Measured properties

W (approximate value) | experimental | bulk modulus 310 GPa
Mg0.83Fe0.17O (polycrystal, magnesiowüstite, adiabatic) | experimental | bulk modulus 165.5 GPa
MgGeO3 (perovskite) | experimental | bulk modulus 229 GPa
TbB6 (200 K) | experimental | bulk modulus 205 GPa
CsBr (Pm-3m, CsCl type, adiabatic, 286 K) | experimental | bulk modulus 15.77 GPa
Ca (0 K) | experimental | bulk modulus 18.4 GPa
K2SeBr6 | experimental | bulk modulus 16.7 GPa
Re (P63/mmc, hcp) | experimental | bulk modulus 369 GPa
Ca3Al2Si3O12 (adiabatic, 298 K) | experimental | bulk modulus 170 GPa
Fe2SiO4 (isothermal, 298 K) | experimental | bulk modulus 136.7 GPa
Kr (solid) | experimental | bulk modulus 3.31 GPa
C (graphite) | experimental | bulk modulus 34 GPa
Cr2FeO4 (adiabatic, 298 K) | experimental | bulk modulus 203.7 GPa
MgCO3 (R-3c, magnesite) | experimental | bulk modulus 103 GPa
Cr (Im-3m, bcc, adiabatic, 77 K) | experimental | bulk modulus 191 GPa
RbF (adiabatic) | experimental | bulk modulus 28 GPa
AgBr (from elastic constants, 623 K) | experimental | bulk modulus 29.1 GPa
H2O (ice) | experimental | bulk modulus 8.3 GPa
Mg3.5AlSi3.5O12 (polycrystal, garnet, adiabatic) | experimental | bulk modulus 173.1 GPa
Ca3Al2(SiO4)3 (grossular garnet, adiabatic, 1300 K) | experimental | bulk modulus 152.6 GPa
MgO (periclase, adiabatic, from single-crystal constants, 298 K) | experimental | bulk modulus 160 GPa
Al2O3 (ceramic, 99.5% Al2O3, 298 K) | experimental | bulk modulus 228 GPa
FeS2 (Pa-3, pyrite, 298 K) | experimental | bulk modulus 143 GPa
Ag (Rydberg-Vinet fit, updated ruby pressure scale, 300 K) | experimental | bulk modulus 96.6 GPa